Values from experiment

[lab-measured] AuF3 (hexagonal): formation enthalpy = -364 kJ/mol
[lab-measured] SiO2 (298 K): formation enthalpy = -910.9 kJ/mol